Experimental results

Q: What diffusion prefactor D0 has been measured for ZrC (for Zr)?
A: 667000 cm²/s.

Task: give the experimental result for Nb (for Ni, 1223 to 1383 K).
Answer: diffusion prefactor D0 0.035 cm²/s

Task: give the experimental result for Nb (polycrystal, for O, 313 to 423 K).
Answer: diffusion prefactor D0 0.0201 cm²/s

Task: give the experimental result for NaCl (for Na, 550 to 820 K).
Answer: diffusion prefactor D0 3.5e-06 cm²/s

Q: What diffusion prefactor D0 has been measured for V (dilute limit, for D)?
A: 0.00038 cm²/s.

Task: give the experimental result for Nb0.23Zr0.77 (intrinsic diffusion coefficient, for Nb).
Answer: diffusion prefactor D0 0.69 cm²/s

Task: give the experimental result for Ta (0-1.13 at% O, for O, 973 to 1673 K).
Answer: diffusion prefactor D0 0.015 cm²/s

Task: give the experimental result for Ni0.531Al0.469 (δ, for Co, 1323 to 1623 K).
Answer: diffusion prefactor D0 2.6 cm²/s

Q: What diffusion prefactor D0 has been measured for Na0.4Ca0.6Al1.6Si2.4O8 (plagioclase, for Ca)?
A: 0.102 cm²/s.

Q: What diffusion prefactor D0 has been measured for CoO (self-diffusion, oxygen pressure 0.21 atm, for Co)?
A: 0.005 cm²/s.

Q: What diffusion prefactor D0 has been measured for Ge (approximate value, for Sb)?
A: 10 cm²/s.

Q: What diffusion prefactor D0 has been measured for Si (positive-vacancy component, scales with p/ni, for In)?
A: 415 cm²/s.

Q: What diffusion prefactor D0 has been measured for Si (for Al)?
A: 8 cm²/s.

Task: give the experimental result for Mo (polycrystal, for P, 2273 to 2473 K).
Answer: diffusion prefactor D0 0.19 cm²/s

Task: give the experimental result for Ni (for Co, 1073 to 1273 K).
Answer: diffusion prefactor D0 1.46 cm²/s

Q: What diffusion prefactor D0 has been measured for Ti0.85Fe0.15 (for Fe, 1123 to 1373 K)?
A: 52.5 cm²/s.

Q: What diffusion prefactor D0 has been measured for Nb (for Fe, 1663 to 2168 K)?
A: 0.14 cm²/s.

Q: What diffusion prefactor D0 has been measured for KMg3AlSi3O10(OH)2 (phlogopite, cylindrical diffusion geometry, for Ar)?
A: 0.75 cm²/s.

Q: What diffusion prefactor D0 has been measured for Fe (bcc, for C)?
A: 0.02 cm²/s.

Q: What diffusion prefactor D0 has been measured for Nb (intrinsic diffusion coefficient, for Zr)?
A: 2.2 cm²/s.

Q: What diffusion prefactor D0 has been measured for Ca0.15Zr0.85O1.85 (15 mol% CaO, for O, 973 to 1373 K)?
A: 0.01 cm²/s.

Task: give the experimental result for Co (polycrystal, for Ni, 1500 to 1689 K).
Answer: diffusion prefactor D0 3.35 cm²/s

Task: give the experimental result for Ag0.991Sb0.009 (tracer diffusion in homogeneous alloy; percentages taken as atomic, for Ag, 842 to 1163 K).
Answer: diffusion prefactor D0 0.3 cm²/s

Q: What diffusion prefactor D0 has been measured for Zr (polycrystal, β, for Fe, 1173 to 1673 K)?
A: 0.0091 cm²/s.

Q: What diffusion prefactor D0 has been measured for KI (for H2O, 453 to 873 K)?
A: 0.48 cm²/s.

Task: give the experimental result for KBr (for Tl, 410 to 480 K).
Answer: diffusion prefactor D0 0.091 cm²/s

Q: What diffusion prefactor D0 has been measured for KBr (vacancy pair contribution only, for Br)?
A: 15000 cm²/s.

Task: give the experimental result for Si (for Si, 1493 to 1673 K).
Answer: diffusion prefactor D0 1800 cm²/s

Q: What diffusion prefactor D0 has been measured for GaAs (slow component, near-surface region, for Ag, 773 to 1073 K)?
A: 0.0025 cm²/s.

Task: give the experimental result for ZrN0.95 (Fm-3m, polycrystal, rock-salt, for C, 2303 to 2963 K).
Answer: diffusion prefactor D0 0.0016 cm²/s

Task: give the experimental result for CaTiSiO5 (titanite, for He).
Answer: diffusion prefactor D0 59 cm²/s

Q: What diffusion prefactor D0 has been measured for Pd (Fm-3m, fcc, for D)?
A: 0.0067 cm²/s.